Values from experiment

composition & method & refractive index \\
\hline
Ca2Mg(PO4)2(H2O)2 (P-1, at 589 nm, collinsite, may contain some Fe, greatest principal value) & experiment & 1.7 \\
CaSiO3 (at 589 nm, wollastonite (triclinic), middle principal value) & experiment & 1.6 \\
Pb3(CO3)2(OH)2 (powder, pigment, average index) & experiment & 2 \\
ZnSe (at 4000 nm) & experiment & 2.4 \\